Laboratory data

## Cr (whiskers, along whisker axis)
Lab-measured results
Young's modulus: 241 GPa

## AlN (ceramic, >99.8% purity)
Lab-measured results
Young's modulus: 310 GPa